Laboratory data

Task: give the experimental result for SiO2 (amorphous, fused silica, Herasil silica glass, homogeneous, under gamma irradiation, two temperatures only, for Na, 1473 to 1573 K).
Answer: diffusion prefactor D0 0.072 cm²/s